{"formula": "Al65Cu20Ru15 (icosahedral quasicrystal, Mackay-type, calorimetric)", "source": "experimental", "Debye temperature [K]": 496}
{"formula": "Ti0.47V0.53 (β (bcc), from measured elastic constants by VRH averaging, elastic)", "source": "experimental", "Debye temperature [K]": 355}
{"formula": "CaF2 (Fm-3m, fluorite, calorimetric)", "source": "experimental", "Debye temperature [K]": 474}
{"formula": "Sc (at 0 K)", "source": "experimental", "Debye temperature [K]": 345}
{"formula": "CaRuO3 (ceramic, orthorhombic distorted perovskite, from T^3 term, 3-10 K, calorimetric)", "source": "experimental", "Debye temperature [K]": 370}
{"formula": "CsBr (Pm-3m, CsCl structure, from room-temperature elastic constants, elastic, 298 K)", "source": "experimental", "Debye temperature [K]": 149}
{"formula": "MgO", "source": "experimental", "Debye temperature [K]": 941}
{"formula": "Pr (limit T to 0 K, calorimetric)", "source": "experimental", "Debye temperature [K]": 152}
{"formula": "InSb", "source": "experimental", "Debye temperature [K]": 205}
{"formula": "Cu (fcc, mean value)", "source": "experimental", "Debye temperature [K]": 315}
{"formula": "CoSb3", "source": "experimental", "Debye temperature [K]": 307}
{"formula": "Ge (limit at 0 K, calorimetric)", "source": "experimental", "Debye temperature [K]": 371}